[measured] Fe (Im-3m, bcc, 298 K): longitudinal speed of sound = 5.9 km/s
[measured] K0.75Rb0.25Cl (Fm-3m, rock salt, Hill average from single-crystal constants, 300 K): longitudinal speed of sound = 3.6 km/s
[measured] Au (hard drawn, isotropic): longitudinal speed of sound = 3.2 km/s
[measured] Y (hexagonal, along c, 293 K): longitudinal speed of sound = 4.1 km/s
[measured] NaBr (Fm-3m, rock salt, Hill average of single-crystal elastic constants, 295 K): longitudinal speed of sound = 3.4 km/s
[measured] Mn2SiO4 (isotropic average, from elastic constants, 700 K): longitudinal speed of sound = 6.8 km/s
[measured] W: longitudinal speed of sound = 5.3 km/s
[measured] NaCl (rock salt, X direction, along [100]): longitudinal speed of sound = 4.8 km/s
[measured] Ca0.53Na0.47Al1.53Si2.47O8 (plagioclase feldspar, natural mineral, isotropic average): longitudinal speed of sound = 6.6 km/s
[measured] CsCl (along [110], 293 K): longitudinal speed of sound = 2.8 km/s
[measured] SiC (approximate): longitudinal speed of sound = 13 km/s
[measured] RbCaF3 (Pm-3m, cubic perovskite, isotropic Hill average of measured single-crystal elastic constants, 298 K): longitudinal speed of sound = 5 km/s